| compound | work function [eV], experimental |
|---|---|
| Y (P63/mmc, hcp) | 3.3 |
| In (300 K) | 3.825 |
| W (polycrystal) | 4.49 |
| Pt | 5.61 |